Laboratory data

composition & method & linear thermal expansion coefficient [10⁻⁶/K] \\
\hline
La0.9Ca0.1CrO3 (perovskite, in wet H2, oxygen content 3-delta, 320 to 1270 K) & experiment & 8.5 \\
U0.927Gd0.073O1.964 (ceramic, UO2 with 5 wt% Gd2O3, 298 to 1873 K) & experiment & 11.84 \\
YSi2 (approximate, 473 K) & experiment & 9 \\
La0.8Sr0.2FeO3 (373 to 1273 K) & experiment & 12.9 \\
BeF2 (amorphous, 298 K) & experiment & 7.5 \\
MgO (ceramic, average) & experiment & 14 \\
Sb (along c, 273 to 473 K) & experiment & 19 \\
Si (heavily doped n-type) & experiment & 3 \\
MoSi2 (ceramic, 298 to 1723 K) & experiment & 9.48 \\
KAlSi2O6 (cubic leucite, approximate value, cubic phase) & experiment & 3 \\
SiC (P63mc, 6H, along c, 1273 K) & experiment & 4.8 \\
KN3 (tetragonal, in the basal plane, 298 K) & experiment & 45.2 \\
Na3.5Zr2Si2.5P0.5O12 (NaSICON, along c, 298 to 1263 K) & experiment & 21.32 \\
TaSi2 (ceramic, mean up to 1700 K) & experiment & 8.41 \\
Pt0.892Rh0.108 (6 wt% Rh, 293 to 873 K) & experiment & 9.1 \\
AlN (ceramic, sintered substrate) & experiment & 4.4 \\